Laboratory data

Researchers measured Co2SiO4 (Imma, beta (modified spinel)) and found that its density is 5 g/cm³. When Cs2SnAs2S9 (orthorhombic, calculated from X-ray cell) is measured, the density is 3.5 g/cm³. Researchers measured ThB6 (given as specific gravity) and found that its density is 7.1 g/cm³. When Y2O3 (Nd-doped, 2.7e20 Nd per cm3, 132 K) is measured, the density is 5.1 g/cm³. When La2GeSe5 is measured, the density is 5.8 g/cm³. Researchers measured CoBe5 and found that its density is 3.4 g/cm³. When Pt57.5Cu14.7Ni5.3P22.5 (amorphous) is measured, the density is 15 g/cm³. When LiF (Fm-3m, halite type, X-ray density) is measured, the density is 2.6 g/cm³. Researchers measured Al2O3 (R-3c, corundum) and found that its density is 4 g/cm³. Researchers measured TiO2 (P42/mnm, rutile, average for mineral) and found that its density is 4.2 g/cm³. When Dy2(SO4)3(H2O)8 (monoclinic) is measured, the density is 3.1 g/cm³. Researchers measured C0.73H0.27 (amorphous, film, hard a-C:H, hard diamondlike a-C:H, 27 at.% H) and found that its density is 1.9 g/cm³. Researchers measured FeSbS (P21/c, gudmundite, calculated from X-ray cell) and found that its density is 6.9 g/cm³. Researchers measured Gd2Mo7O24(H2O)8 (powder) and found that its density is 3.5 g/cm³. When Al2Si2O5(OH)4 (Cc, nacrite) is measured, the density is 2.6 g/cm³. When Na2UO4 (Fmmm, orthorhombic) is measured, the density is 5.5 g/cm³. Researchers measured MgNdB5O10 and found that its density is 4.1 g/cm³. When LaNi5 is measured, the density is 8.3 g/cm³. Researchers measured Hg (R-3m, powder, α, rhombohedral, calculated from lattice constants, 123 K) and found that its density is 14 g/cm³. When BaMnO3 (P63/mmc, β, hexagonal) is measured, the density is 6.1 g/cm³. Researchers measured Be3Al2Si6O18 (beryl, calculated from X-ray cell) and found that its density is 2.6 g/cm³. Researchers measured Bi0.95Gd0.05FeO3 (ceramic, X-ray density, nominal composition, minor impurity phases present) and found that its density is 8.4 g/cm³. When LiIO3 (hexagonal) is measured, the density is 4.5 g/cm³. When TiO2 (P42/mnm, rutile, from X-ray cell) is measured, the density is 4.2 g/cm³. Researchers measured Sn (tetragonal (white)) and found that its density is 7.3 g/cm³. Researchers measured V (Im-3m, bcc, 293 K) and found that its density is 6.1 g/cm³. Researchers measured Mg6Fe2(OH)16(CO3)(H2O)4 (sjögrenite, given as specific gravity) and found that its density is 2.1 g/cm³. When SbBi4 (specific gravity of Bi-Sb alloy, 285.25 K) is measured, the density is 9.2 g/cm³. When Hg3Pb16Sb18S46 (marrucciite, monoclinic, calculated from X-ray cell) is measured, the density is 6 g/cm³. Researchers measured Cu6Hg0.92GeS5.92 (cubic, calculated from X-ray cell) and found that its density is 5.5 g/cm³. Researchers measured BaFe18O27 (W-type hexagonal ferrite) and found that its density is 5.3 g/cm³. Researchers measured SiO2 (tridymite (hexagonal, Z = 8), 493 K) and found that its density is 2.2 g/cm³.